Values from experiment

Measurements on HoBa2Cu3O7 (powder, orthorhombic 123 structure, sample aged 3 days, setting with a > b) yield a unit cell of a = 3.89 Å, b = 3.82 Å.